Values from experiment

Experiment gives Mn3AgN a Néel temperature of 290 K.
Experiments find that SmFeO3 (orthoferrite, canted antiferromagnet, printed as Tc) has a Néel temperature of 674 K.
Experiments find that DyMn12 (I4/mmm, ThMn12 type, ordering of Mn moments) has a Néel temperature of 100 K.
Experiments find that Ag0.5In0.5Cr2S4 has a Néel temperature of 14 K.
Experiments find that YbNiSb has a Néel temperature of 0.8 K.
Experiments find that FeCl3 (R-3, FeCl3 type) has a Néel temperature of 8.8 K.
Experiment gives GdIH0.69 a Néel temperature of 25 K.
Experiments find that Fe2O3 (α) has a Néel temperature of 963 K.
Experiment gives BaFeO3 (cubic perovskite, spin-spiral antiferromagnetic order) a Néel temperature of 111 K.
Experiments find that FeSO4(H2O) (C2/c, szomolnokite, magnetic order-disorder transition) has a Néel temperature of 30 K.
Experiment gives MnI2 (P-3m1, CdI2 type, helimagnetic order) a Néel temperature of 3.4 K.
Experiment gives Mn3NiN (cubic, first-order transition, triangular spin structure) a Néel temperature of 266 K.